{"formula": "MnFe2O4", "source": "lab-measured", "Curie temperature [K]": 570}
{"formula": "Co21Ge2B6 (Fm-3m, Cr23C6 type)", "source": "lab-measured", "Curie temperature [K]": 467}
{"formula": "Ni3B7O13I (weak (parasitic) ferromagnetism onset)", "source": "lab-measured", "Curie temperature [K]": 61}
{"formula": "CoCuFeMnNi (fcc)", "source": "lab-measured", "Curie temperature [K]": 400}